Measured properties

When Mg1.0Ca9.0(PO4)6(OH)2 (P63/m, apatite) is measured, the unit cell is a = 9.416 Å, c = 6.858 Å.
When CsClO4 (F-43m, cubic KClO4 type, form stable above about 220 C) is measured, the unit cell is a = 7.97 Å.
Researchers measured CuYbPbS3 (orthorhombic) and found that its unit cell is a = 3.911 Å, b = 12.956 Å, c = 10.064 Å.
When Ce2C3 (I-43d, Pu2C3 type, cubic) is measured, the unit cell is a = 8.448 Å.
Researchers measured In2Se3 (P63/mmc, α, hexagonal (H)) and found that its unit cell is a = 4.025 Å, c = 19.235 Å.
When Al2O3 (R-3c, α (corundum), 304 K) is measured, the unit cell is a = 4.763 Å, c = 13.003 Å.
Researchers measured Ag0.82Ce3SiS7 (hexagonal) and found that its unit cell is a = 10.312 Å, c = 5.739 Å.
When TiC0.69 (film) is measured, the unit cell is a = 4.321 Å.
Researchers measured Er2O2S (P-3m1, La2O3 type) and found that its unit cell is a = 3.76 Å, c = 6.552 Å.
When ThSe3 (ZrSe3 type) is measured, the unit cell is a = 5.723 Å, b = 4.218 Å, c = 9.673 Å.
When NH4H2PO4 (tetragonal, point group -42m) is measured, the unit cell is a = 7.495 Å.
Researchers measured CdGa2Se4 (I-4) and found that its unit cell is a = 5.742 Å, c = 10.73 Å.
When UB12 (cubic) is measured, the unit cell is a = 7.473 Å.
When WO3 (orthorhombic, Pmnb setting) is measured, the unit cell is a = 7.341 Å, b = 7.57 Å, c = 7.754 Å.
When LaNi5 (before hydrogenation) is measured, the unit cell is c = 3.98 Å.
Researchers measured C (graphite, rhombohedral (ABCABC stacking), hexagonal axes) and found that its unit cell is a = 2.456 Å, c = 10.044 Å.